Experimental results

Q: What cohesive energy has been measured for Ru (0 K)?
A: 6.7 eV per atom.

Q: What cohesive energy has been measured for Nd?
A: 3.4 eV per atom.

Task: give the experimental result for Pb (sublimation energy at 0 K, 0 K).
Answer: cohesive energy 2 eV per atom

Task: give the experimental result for Tm (standard sublimation enthalpy).
Answer: cohesive energy 2.5 eV per atom

Q: What cohesive energy has been measured for Fe (0 K)?
A: 4.3 eV per atom.

Task: give the experimental result for F (solid, at 298.15 K or the melting point, not 0 K).
Answer: cohesive energy 0.87 eV per atom

Q: What cohesive energy has been measured for Hg (solid, at 298.15 K or the melting point, not 0 K)?
A: 0.69 eV per atom.

Q: What cohesive energy has been measured for Al?
A: 3.3 eV per atom.

Task: give the experimental result for Cu2O.
Answer: cohesive energy 3.8 eV per atom

Task: give the experimental result for Ag (standard sublimation enthalpy).
Answer: cohesive energy 2.9 eV per atom

Q: What cohesive energy has been measured for Ru?
A: 6.2 eV per atom.

Task: give the experimental result for KF.
Answer: cohesive energy 3.8 eV per atom